{"formula": "PbFe12O19 (P63/mmc, M-type hexagonal)", "source": "measured", "unit cell": "a = 5.894 Å, c = 23.098 Å"}
{"formula": "Sm (R-3m, rhombohedral)", "source": "measured", "unit cell": "a = 3.611 Å, c = 26.22 Å"}
{"formula": "PrFeO3 (GdFeO3 type)", "source": "measured", "unit cell": "a = 5.495 Å, b = 5.578 Å, c = 7.81 Å"}
{"formula": "CaTi4(PO4)6 (R-3, NaSiCON type)", "source": "measured", "unit cell": "a = 8.375 Å, c = 22.061 Å"}
{"formula": "Ba0.95Dy0.05Ti0.95Sc0.05O3 (ceramic, pseudocubic)", "source": "measured", "unit cell": "a = 4.015 Å"}
{"formula": "GdNi2 (Fd-3m, C15 Laves (MgCu2 type))", "source": "measured", "unit cell": "a = 7.2 Å"}
{"formula": "ZrCd (P4/nmm, B11)", "source": "measured", "unit cell": "a = 3.124 Å, c = 8.75 Å"}
{"formula": "KFeF4", "source": "measured", "unit cell": "a = 7.768 Å, b = 7.596 Å, c = 12.27 Å"}